Laboratory data

CaF2 (adiabatic, 298 K) by measurement -> elastic constant C11 164.2 GPa
BN (F-43m, zincblende) by measurement -> elastic constant C11 820 GPa
Al63.5Cu24.5Fe12 (icosahedral quasicrystal, 298 K) by measurement -> elastic constant C11 230 GPa
LiF by measurement -> elastic constant C11 124.6 GPa